Values from experiment

Task: give the experimental result for GaN (film, donor, ion-implanted and annealed, about 25% compensation assumed, for Te).
Answer: defect level below the conduction band 50 meV

Task: give the experimental result for Si (D- state, binding of second electron to neutral donor, for P, 1 K).
Answer: defect level below the conduction band 1.7 meV